{"formula": "Na3Bi (hexagonal)", "source": "measured", "unit cell": "c = 9.674 Å"}
{"formula": "SrFeO3 (perovskite)", "source": "measured", "unit cell": "a = 3.87 Å"}